- Cu (commercial-purity copper): thermal conductivity (experimental) 391 W/(m K)
- VSi2 (293 K): thermal conductivity (experimental) 25 W/(m K)
- (La1.05S1.05)1.14NbS2 (lattice part, textured, in the basal plane, 950 K): thermal conductivity (experimental) 0.9 W/(m K)
- Ga2O3 (β, along [010], 300 K): thermal conductivity (experimental) 29 W/(m K)
- BeO (ceramic, 99.5% BeO, 298 K): thermal conductivity (experimental) 255 W/(m K)
- Cd (listed for metal coatings, 298 K): thermal conductivity (experimental) 97 W/(m K)
- SiO2 (amorphous, vitreous silica, 123 K): thermal conductivity (experimental) 0.85 W/(m K)
- Al2O3 (R-3c, ceramic, α (corundum), >99.7% purity, with MgO, density 3.65-3.85 g/cm3, 298 K): thermal conductivity (experimental) 30 W/(m K)
- MgAl2O4 (Fd-3m, polycrystal, spinel, 300 K): thermal conductivity (experimental) 16 W/(m K)
- Al6Si2O13 (mullite, 1373 K): thermal conductivity (experimental) 2 W/(m K)
- CdS (along c, 80 K): thermal conductivity (experimental) 97 W/(m K)
- Cu: thermal conductivity (experimental) 385 W/(m K)
- Dy (P63/mmc, hcp, 298 K): thermal conductivity (experimental) 11 W/(m K)
- V (1200 K): thermal conductivity (experimental) 41 W/(m K)
- Y2O3 (ceramic, 298 K): thermal conductivity (experimental) 13 W/(m K)
- CoSb3 (skutterudite, minimum of total conductivity, approximate temperature, 673 K): thermal conductivity (experimental) 4 W/(m K)